compound & method & unit cell \\
\hline
Pt2Ge (Fe2P type) & experiment & a = 6.68 Å, c = 3.53 Å \\
V3Ga2N (cubic) & experiment & a = 6.62 Å \\
CeCoGe3 (I4mm, BaNiSn3 type) & experiment & a = 4.32 Å \\
Ca0.5Mg0.5Al2Si2O8 (hollandite type, I2/m setting) & experiment & a = 9.38 Å, c = 9.26 Å \\
Tm2Ti2O7 (Fd-3m) & experiment & a = 10.05 Å \\
Y2Te3 (powder, pseudo-cubic subcell) & experiment & a = 6.11 Å \\
Co(NH3)6NpO4(OH)2(H2O)2 & experiment & a = 6.78 Å, b = 8.45 Å, c = 12.45 Å \\
Co(HPO3)(H2O) & experiment & a = 8.98 Å, b = 7.92 Å, c = 10.14 Å \\
Ru (P63/mmc, hcp) & experiment & a = 2.7 Å, c = 4.28 Å \\
Pt2Ga3 (P-3m1, D5_13) & experiment & a = 4.22 Å, c = 5.17 Å \\
Ce0.25Co4P12 (Im-3, LaFe4P12 type) & experiment & a = 7.74 Å \\
Cs2SiF6 (Fm-3m, K2PtCl6 type) & experiment & a = 8.87 Å \\